Measured properties

## InSb (F-43m, zincblende, density-of-states, heavy holes)
Measured results
hole mass: 0.38 m_e

## SiC (P63mc, film, 4H, slightly compensated n-type epitaxial layer, along c)
Measured results
hole mass: 1.8 m_e

## GaAs (F-43m, zinc blende, light holes, 300 K)
Measured results
hole mass: 0.082 m_e

## CdSe
Measured results
hole mass: 0.8 m_e

## B (R-3m, β-rhombohedral)
Measured results
hole mass: 1.8 m_e

## GaAs (split-off)
Measured results
hole mass: 0.15 m_e

## PbTe (Fm-3m, rock-salt, transverse)
Measured results
hole mass: 0.02 m_e